{"formula": "HoInO3 (P63cm, hexagonal YMnO3 type)", "source": "measured", "unit cell": "a = 6.271 Å, c = 12.263 Å"}
{"formula": "Ta0.70Rh0.30 (P42/mnm, σ)", "source": "measured", "unit cell": "a = 9.863 Å, c = 5.131 Å"}
{"formula": "MgCe6Si2S14 (hexagonal)", "source": "measured", "unit cell": "a = 10.272 Å"}
{"formula": "Eu2PdSi3 (powder, hexagonal AlB2-like cell; superstructure doubles a and b only)", "source": "measured", "unit cell": "c = 4.36 Å"}